Laboratory data

[experimental] Am (β, cubic): unit cell = a = 4.894 Å
[experimental] Fe0.945Ni0.055 (kamacite, meteoritic, average composition, minor Co and Ge): unit cell = a = 2.867 Å
[experimental] Na6C60 (Fm-3m, fcc): unit cell = a = 14.38 Å
[experimental] La (Im-3m, γ (bcc), above 865 °C): unit cell = a = 4.26 Å
[experimental] Ni3Si (Pm-3m, β1, AuCu3 type): unit cell = a = 3.506 Å
[experimental] H2O (ice V, metastable at atmospheric pressure, 110 K): unit cell = a = 9.22 Å, b = 7.54 Å, c = 10.35 Å
[experimental] SrLiH3 (Pm-3m, inverse cubic perovskite, 298 K): unit cell = a = 3.833 Å
[experimental] MgTb (Pm-3m, CsCl type, 298 K): unit cell = a = 3.784 Å
[experimental] FeSbS (gudmundite): unit cell = a = 10.02 Å, b = 5.96 Å, c = 6.74 Å
[experimental] K2Sr(SO4)2 (kalistrontite): unit cell = a = 5.45 Å, c = 20.7 Å
[experimental] K2Se2MoO8(H2O)3: unit cell = a = 9.325 Å, b = 12.33 Å, c = 10.58 Å
[experimental] S (polymeric, orthorhombic): unit cell = a = 8.11 Å, b = 9.2 Å
[experimental] PbSO4 (anglesite): unit cell = a = 8.48 Å, b = 5.39 Å, c = 6.95 Å
[experimental] NH4HSO4 (monoclinic, ferroelectric Pc, pseudo-orthorhombic cell Ba, 243 K): unit cell = a = 24.37 Å
[experimental] AlN (film, epitaxial on Si, before heating): unit cell = a = 3.118 Å, c = 4.974 Å
[experimental] Mo2N: unit cell = a = 4.17 Å